Measured properties

Measurements on SiC (4H, donor, cubic site, for As) yield a defect level below the conduction band of 127 meV.
By experiment, one obtains for ZnSe (donor, for Cl) a defect level below the conduction band of 26 meV.
By experiment, one obtains for GaAs (donor, Ga site, for C) a defect level below the conduction band of 5.9 meV.
Measurements on ZnO (P63mc, wurtzite, shallow donor, O site (substitutional), for H, 4.2 K) yield a defect level below the conduction band of 47 meV.
Measurements on Ga2O3 (β, deep acceptor, for Fe) yield a defect level below the conduction band of 860 meV.
Measurements on Si (donor, substitutional, 1s(A1) ground state, for As) yield a defect level below the conduction band of 54 meV.
By experiment, one obtains for SiC (R3m, 15R, donor, hexagonal site, for N) a defect level below the conduction band of 64 meV.
By experiment, one obtains for SiC (P63mc, 4H, acceptor, Ti3+, hexagonal Si site, Ti-implanted epilayer, for Ti) a defect level below the conduction band of 117 meV.
By experiment, one obtains for Ge (neutral donor, ionization energy, for Bi) a defect level below the conduction band of 13 meV.
Measurements on Si (negatively charged donor (second electron), isolated P, for P) yield a defect level below the conduction band of 1.7 meV.
Measurements on Si (double donor, shallow level, formed by 100 h at 600 C, for oxygen-related donor) yield a defect level below the conduction band of 21 meV.
Measurements on Si (donor (0/+), dilute SiGe with about 1% Ge, emission activation energy extrapolated to zero field, for bond-centred H next to substitutional Ge) yield a defect level below the conduction band of 158 meV.
By experiment, one obtains for ZnSe (donor, for B) a defect level below the conduction band of 26 meV.
By experiment, one obtains for Al0.1Ga0.9As (film, deeper oxygen-related electron trap, acceptor-like, apparent emission activation energy, for O) a defect level below the conduction band of 460 meV.
By experiment, one obtains for ZnO (donor, Zn site, approximate, for Ga) a defect level below the conduction band of 50 meV.
By experiment, one obtains for GaN (film, donor, Ga site, approximate, for Si) a defect level below the conduction band of 30 meV.
Measurements on Ge (donor, one of several oxygen levels, for O) yield a defect level below the conduction band of 17 meV.
By experiment, one obtains for Si (neutral donor pair, 1s(A1g) ground state, for Se2 pair) a defect level below the conduction band of 206 meV.
Measurements on AlN (donor, activation energy, for Si) yield a defect level below the conduction band of 250 meV.
By experiment, one obtains for GaP (donor, Li_Ga, for Li) a defect level below the conduction band of 61 meV.
By experiment, one obtains for Ge (donor ground state, for Sb) a defect level below the conduction band of 9.6 meV.
By experiment, one obtains for SiC (cubic, donor, C site, Al-doped sample, for N) a defect level below the conduction band of 53 meV.
By experiment, one obtains for AlN (film, donor, singly charged state V_N1+, ion-implanted epilayers, for N vacancy, 10 K) a defect level below the conduction band of 260 meV.
By experiment, one obtains for Si (donor ground state, for Bi) a defect level below the conduction band of 69 meV.
By experiment, one obtains for CdTe (donor, for Cl) a defect level below the conduction band of 14 meV.
By experiment, one obtains for Si (donor, excited state 2p±, for Sb) a defect level below the conduction band of 6.3 meV.
By experiment, one obtains for SiC (P63mc, 6H, donor, cubic site c2, for N) a defect level below the conduction band of 142 meV.
Measurements on Ge (for Au) yield a defect level below the conduction band of 40 meV.
Measurements on Si (double donor, +/2+, for thermal donor I) yield a defect level below the conduction band of 118 meV.
By experiment, one obtains for SiC (P63mc, 4H, donor, level D2, for N) a defect level below the conduction band of 100 meV.
Measurements on GaP (donor, P site, optical ionization, for Te) yield a defect level below the conduction band of 93 meV.
Measurements on Si (donor, valley-orbit split excited 1s(T2) state, for As) yield a defect level below the conduction band of 33 meV.